| Compound | Band gap (eV) |
|---|---|
| Cs₃BAs₂ | 1.8 |
| B₁₂As₂ | 3.47 |